[lab-measured] Si (film, at 3000 nm): refractive index = 3.4
[lab-measured] CsI (at 550 nm, Tl-doped): refractive index = 1.79
[lab-measured] PbSO3 (at 589 nm, scotlandite, least principal value): refractive index = 2.035
[lab-measured] AsS (at 589 nm, realgar, anisotropic crystal): refractive index = 2.68
[lab-measured] PbFCl (P4/nmm, at 589.3 nm, matlockite, in the basal plane): refractive index = 2.145
[lab-measured] NH4Al(SO4)2(H2O)12 (at 589 nm, cubic (ammonia alum)): refractive index = 1.4594
[lab-measured] Na2MgCl4 (at 589 nm, least principal value): refractive index = 1.579
[lab-measured] C (diamond, blue light): refractive index = 2.444
[lab-measured] Nd0.05Gd0.95Al3(BO3)4 (at 589.3 nm, in the basal plane): refractive index = 1.776
[lab-measured] AgI (at 589 nm, α (iodyrite), hexagonal, in the basal plane): refractive index = 2.21
[lab-measured] CdSe (at 1060 nm, in the basal plane, 293 K): refractive index = 2.54
[lab-measured] Y3Al5O12 (Ia-3d, ceramic, at 656.3 nm, garnet): refractive index = 1.827